What is the band gap of AlPO₄? It is around 8.1 eV. The accepted value for the band gap of NiAl₂O₄ is 3.34 eV.